[measured] (NH4)2HPO4 (298 K): formation enthalpy = -1570 kJ/mol
[measured] Pb(IO3)2 (298.15 K): formation enthalpy = -505 kJ/mol
[measured] NaAlSi3O8 (albite, 298 K): formation enthalpy = -3930 kJ/mol
[measured] FePO4 (α, 298 K): formation enthalpy = -1270 kJ/mol
[measured] W2N (face centred cubic): formation enthalpy = -71 kJ/mol
[measured] NiSi2 (298 K): formation enthalpy = -86 kJ/mol
[measured] H2S2O7 (298 K): formation enthalpy = -1270 kJ/mol
[measured] CaI2 (trigonal): formation enthalpy = -538 kJ/mol